According to lab measurements, SiO2 (β, hexagonal, adiabatic, high-temperature phase) has an elastic constant C13 of 33 GPa. According to lab measurements, Ag3SbS3 (pyrargyrite) has an elastic constant C13 of 28 GPa. In the laboratory, KAlSi3O8 (microcline, 298 K) shows an elastic constant C13 of 27 GPa. According to lab measurements, Ti (P63/mmc, hcp, 73 K) has an elastic constant C13 of 68 GPa.